ZnSe (average index, visible) | measured | refractive index 2.62
K2Cr2O7 (at 589 nm, lopezite, middle principal value) | measured | refractive index 1.738
BaGe19O39 (at 589 nm, quartz-like, greatest principal value) | measured | refractive index 1.734
Mg3(PO4)2 (at 589 nm, farringtonite, middle principal value) | measured | refractive index 1.544
Ba0.65Sr0.35TiO3 (film, at 550 nm, laser-deposited on MgO (001) at 800 C, densest film) | measured | refractive index 2.36
K2Cr2O7 (at 589 nm) | measured | refractive index 1.738
Li2K10Si7O20 (at 589 nm, least principal value) | measured | refractive index 1.55
(NH4Cl)4CdCl2 | measured | refractive index 1.603
Mn (at 589 nm, vacuum-distilled Mn) | measured | refractive index 2.26
TiO2 (film) | measured | refractive index 2.38
Ba(ClO3)2(H2O)1 (at 589 nm, least principal value) | measured | refractive index 1.562
Na4Bi(SO4)3Cl (at 589 nm, along c) | measured | refractive index 1.6
Sr (at 589 nm) | measured | refractive index 0.6
Al2O3 (film) | measured | refractive index 1.66
K5Pr(SO4)4 (at 488 nm, least principal value) | measured | refractive index 1.556
Ni(NH3)4(SCN)2 (least principal value) | measured | refractive index 1.561
Na12Ca12Mg11Al59Si133O384(H2O)235 (at 589 nm, faujasite) | measured | refractive index 1.471
NaCl (at 2000 nm) | measured | refractive index 1.5267
FeO(OH) (Cmc21, at 589 nm, lepidocrocite, γ, greatest principal value) | measured | refractive index 2.51
Ni (film, at 397 nm) | measured | refractive index 1.72
Na3K(PO3)4 (at 589 nm, greatest principal value) | measured | refractive index 1.514
PbSiO3 (at 589 nm, monoclinic, single value) | measured | refractive index 1.961
InSb (at 700 nm) | measured | refractive index 5.09
Al2O3 (at 589 nm, sapphire, lower of the two principal indices) | measured | refractive index 1.76